| composition | Debye temperature [K], experimental |
|---|---|
| Zn (high-temperature harmonic value, from entropy corrected to fixed volume, calorimetric) | 245 |
| Ho (at 0 K, elastic) | 190 |
| Ba (measured at about half the Debye temperature) | 110 |
| CaO (Fm-3m, rock salt, from elastic constants, Hill average, elastic, 298 K) | 674.9 |
| Ce (α, value at 0 K, calorimetric) | 179 |
| Tl2Ba2CaCu2O8 (low-temperature limit, approximate, calorimetric) | 250 |
| Gd (P63/mmc, α, c.p.h., 0 K) | 170 |
| Fe (from low-temperature T^3 heat capacity, calorimetric) | 455 |
| Ca (fit at T near theta/2, calorimetric) | 230 |
| Mn (from measurements near half the Debye temperature) | 420 |
| Ho2O3 (Ia-3, polycrystal, Mn2O3 type, elastic, 298 K) | 376.9 |
| Yb (low-temperature limit, approximate) | 120 |
| Ba8Ni5.8Ge40.2 (clathrate, calorimetric) | 269 |
| Fe (from elastic constants, T to 0 K, elastic) | 472 |
| Co (fit where heat capacity is half the Dulong-Petit value, calorimetric) | 385 |
| Al70Pd20Re10 (icosahedral quasicrystal, Mackay-type, calorimetric) | 460 |